Experimental results

When KHCO3 (for O-H) is measured, the bond length is 1 Å. Researchers measured BaZnSb2 (I4/mmm, SrZnBi2 type, for Zn-Sb) and found that its bond length is 2.8 Å. Researchers measured Fe0.5Ni0.5Sb3 (Im-3, skutterudite, longer edge of anion ring, for Sb-Sb, 298 K) and found that its bond length is 3 Å. Researchers measured CaO (Fm-3m, NaCl type, for Ca-O, 298 K) and found that its bond length is 2.4 Å. When K2BaCo(NO2)6 (Fm-3, for Co-N) is measured, the bond length is 2 Å. When KH3(SeO4)2 (HSeO4 group, O acting as H-bond acceptor, for Se-O) is measured, the bond length is 1.6 Å. When RaF2 (Fm-3m, fluorite, for Ra-F) is measured, the bond length is 2.8 Å. Researchers measured CsIn(HPO3)2 (mean over the coordination polyhedron, for Cs-O) and found that its bond length is 3.4 Å. Researchers measured Cd (to 6 neighbours in same close-packed layer, for Cd-Cd, 298 K) and found that its bond length is 3 Å. Researchers measured Nb2O5 (I4/mmm, M, shortest bond at Nb(3) site, uncertainty 0.07 A, for Nb-O) and found that its bond length is 1.8 Å. Researchers measured NaCaAlF6 (α, mean, 7-coordinate Ca1 site, for Ca-F) and found that its bond length is 2.4 Å. Researchers measured Cd (hcp, for Cd-Cd, in the basal plane) and found that its bond length is 3 Å. Researchers measured Ca2Pb3(AsO4)3Cl (hedyphane, average in AsO4 tetrahedron, for As-O) and found that its bond length is 1.7 Å. Researchers measured Sb (R-3m, metallic, trigonal, for Sb-Sb) and found that its bond length is 2.9 Å. Researchers measured BaH2 (slightly distorted hcp, for Ba-H) and found that its bond length is 2.7 Å. When K2PrI5 (mean distance, seven-coordinate Pr, for Pr-I) is measured, the bond length is 3.2 Å. Researchers measured Al2Si2O5(OH)4 (Cc, dickite, mean over tetrahedral site Si2, for Si-O) and found that its bond length is 1.6 Å. When U2N3 (Ia-3, bixbyite, U(1) site, 6 neighbours, for U-N) is measured, the bond length is 2.3 Å. When Ag2O (Pn-3m, cuprite, for Ag-O) is measured, the bond length is 2 Å. When ZnMn3O7(H2O)3 (one of two listed Mn-O distances, for Mn-O) is measured, the bond length is 2 Å. When In2O3 (Ia-3, cubic bixbyite, In site with body-diagonal opposite corners unoccupied, for In-O) is measured, the bond length is 2.2 Å. When CaLu2O4 (Pnma, CaFe2O4 type, for Lu-O) is measured, the bond length is 2.1 Å. When Tm (for Tm-Tm) is measured, the bond length is 3.4 Å. Researchers measured Zn4S(Be3Si3O12) (helvite, for Zn-S) and found that its bond length is 2.3 Å.